composition & method & unit cell \\
\hline
Sb2AsS2 (pääkkönenite) & experiment & b = 3.975 Å \\
Pr3Rh4Sn13 (Pm-3n) & experiment & a = 9.698 Å \\
RuSr2EuCu2O8 (P4/mbm, oxygen-deficient) & experiment & c = 11.55 Å \\
Zn(OH)2 (P-3m1, powder, CdI2 type (C6), high-pressure form, synthesised above 120 kbar at 400 C) & experiment & a = 3.194 Å, c = 4.714 Å \\